Experimental results

Task: give the experimental result for Zn0.7Mn0.3Se (direct gap, linear coefficient of quadratic fit).
Answer: pressure slope of the gap 54 meV/GPa

Task: give the experimental result for RbBr (Fm-3m, NaCl structure, from exciton energy shift).
Answer: pressure slope of the gap 179 meV/GPa

Task: give the experimental result for CdTe (direct gap at zone centre).
Answer: pressure slope of the gap 80 meV/GPa

Task: give the experimental result for C70 (fullerene, measured up to 2.8 GPa, photoluminescence).
Answer: pressure slope of the gap -90 meV/GPa

Task: give the experimental result for CdS (direct).
Answer: pressure slope of the gap 45 meV/GPa

Q: What pressure slope of the gap has been measured for GaSb (direct)?
A: 140 meV/GPa.

Q: What pressure slope of the gap has been measured for Ge (indirect)?
A: 51 meV/GPa.

Task: give the experimental result for PbI2 (shift of n = 1 exciton peak, 80 K).
Answer: pressure slope of the gap -165 meV/GPa